formula & method & heat capacity [J/(mol K)] \\
\hline
SiC (ceramic, α, pressureless-sintered dense commercial ceramic) & experiment & 27 \\